Reported measurements

[experimental] K (cubic, 298 K): density = 862 kg/m³
[experimental] Sn (Fd-3m, α (grey), 293 K): density = 5750 kg/m³
[experimental] Au (at STP): density = 19300 kg/m³
[experimental] NiI2 (298 K): density = 5830 kg/m³
[experimental] ZnO: density = 5660 kg/m³
[experimental] Bi46Fe2O72 (I23): density = 9290 kg/m³
[experimental] Si (film, LPCVD polycrystalline): density = 2330 kg/m³
[experimental] Zr: density = 6500 kg/m³
[experimental] Co: density = 8750 kg/m³
[experimental] Pt (2000 K): density = 20200 kg/m³
[experimental] Fe81.6Ga18.4 (Galfenol, typical value): density = 7800 kg/m³
[experimental] Cu (approximate, 293 K): density = 8900 kg/m³